Experimental results

[experimental] Zn3In2S6 (photocapacitance): temperature slope of the gap = -0.28 meV/K
[experimental] CuInSe2 (absorption, 100 to 300 K): temperature slope of the gap = -0.12 meV/K
[experimental] ZnSiAs2 (I-42d, direct gap, birefringence vs wavelength, 77 to 300 K): temperature slope of the gap = -0.35 meV/K
[experimental] Ge (Fd-3m, diamond, indirect gap): temperature slope of the gap = -0.37 meV/K